Values from experiment

[experimental] W (binding energy of single adsorbed atoms, for W): heat of adsorption = 5.83 eV
[experimental] Fe (film, for N2, 90 K): heat of adsorption = 0.22 eV
[experimental] W (desorption heat of Cs atoms, for Cs): heat of adsorption = 2.8187 eV
[experimental] W (desorption energy, for Ba): heat of adsorption = 3.8 eV